Table 7. Bandgap of some solids
Material	$E_g$ (eV)
zirconia	5.8
monobasic potassium phosphate	7.0
Ba5Ta4O15	3.9
Al4SiO8	7.7